NaF (thermal ionization energy of F' centre, from thermal lifetime, for F' centre (anion vacancy with two electrons)) | measured | defect level below the conduction band 0.72 eV
Si (amorphous, film, acceptor-like, 0/- transition, undoped hydrogenated a-Si:H, approximate, for dangling bond) | measured | defect level below the conduction band 0.6 eV
Si (for V-H complex) | measured | defect level below the conduction band 0.5 eV
Ge (double donor, deeper level, for Te) | measured | defect level below the conduction band 0.3 eV
ZrO2 (film, nanocrystalline, localized band-edge state, uncertainty 0.2 eV, for grain-boundary bonding distortion) | measured | defect level below the conduction band 0.6 eV
Si (amorphous, film, a-Si:H, hydrogenated, P-doped; doubly occupied D- state, peak of distribution, from conduction-band mobility edge, for dangling bond) | measured | defect level below the conduction band 0.52 eV
Si (for Cd) | measured | defect level below the conduction band 0.45 eV
Ge (donor, thermal ionization energy, for Bi) | measured | defect level below the conduction band 0.012 eV
GaAs (acceptor, substitutional, Ga site uncertain, for Mo) | measured | defect level below the conduction band 0.806 eV
Si (-/0 transition, for vacancy-phosphorus pair (E-center)) | measured | defect level below the conduction band 0.44 eV
Ge (donor, for P) | measured | defect level below the conduction band 0.013 eV
GaN (Fe-related trap, for Fe) | measured | defect level below the conduction band 0.5 eV
Si (donor, tentative assignment to pairs, for sulfur pair) | measured | defect level below the conduction band 0.37 eV
Si (donor, thermal emission energy, lowered by electric field, for oxygen donor (450 C heat treatment)) | measured | defect level below the conduction band 0.15 eV
Si (electron-irradiated n-type, probable identification, for oxygen-vacancy pair (A-center)) | measured | defect level below the conduction band 0.172 eV
C (diamond, donor, deuterated boron-doped diamond, ionization energy from n-type conductivity, for deuterium-related shallow donor) | measured | defect level below the conduction band 0.34 eV
Si (diamond, single acceptor, for vacancy-oxygen pair (VO, A center)) | measured | defect level below the conduction band 0.17 eV
Si (acceptor (-/0), interstitial, for Ti) | measured | defect level below the conduction band 0.07 eV
Si (acceptor, irradiated oxygen-containing silicon, for vacancy-oxygen pair (A-center)) | measured | defect level below the conduction band 0.17 eV
Si (ion-implanted at Si-SiO2 interface, for Ba) | measured | defect level below the conduction band 0.32 eV
Ge (Fd-3m, diamond, donor, for P) | measured | defect level below the conduction band 0.012 eV
Si (acceptor, interstitial, for Ti) | measured | defect level below the conduction band 0.08 eV
C (Fd-3m, diamond, donor, optical threshold, for A aggregate (pair of substitutional N atoms)) | measured | defect level below the conduction band 4.05 eV
Si (acceptor, for Au) | measured | defect level below the conduction band 0.54 eV
GaP (donor, substitutional on P site, for O) | measured | defect level below the conduction band 0.89 eV
Si (for Ta) | measured | defect level below the conduction band 0.21 eV
Si (n-type, after pulse annealing, for A-centre) | measured | defect level below the conduction band 0.18 eV
GaP (isoelectronic trap, for Cd-O complex) | measured | defect level below the conduction band 0.4 eV
Si (singly negative charge state, electron-irradiated, for divacancy) | measured | defect level below the conduction band 0.39 eV
Si (donor, for As, 20 K) | measured | defect level below the conduction band 0.056 eV
C (film, diamond, donor, approximate value, for P) | measured | defect level below the conduction band 0.6 eV
GaP (donor, for Si) | measured | defect level below the conduction band 0.085 eV